Measured properties

formula	unit cell (measured)
TiPd (polycrystal, B19)	a = 4.89 Å, b = 2.81 Å, c = 4.56 Å
SiC (β, cubic)	a = 4.359 Å
Zn(NCS)2 (β, triclinic cell)	a = 7.794 Å, b = 10.803 Å, c = 7.709 Å
CaNi5H5.166 (powder, γ)	a = 9.279 Å, b = 5.285 Å, c = 8.104 Å
Al2SiO5 (sillimanite)	a = 7.43 Å, c = 5.74 Å
BaFe12O19 (P63/mmc, film, M-type hexaferrite, liquid phase epitaxy film)	a = 5.88 Å, c = 23.17 Å
TeO2 (P41212, tetragonal)	a = 4.81 Å, c = 7.613 Å
InSn2Br5 (I4/mcm, anti-Tl5Se2I type)	a = 8.285 Å, c = 14.438 Å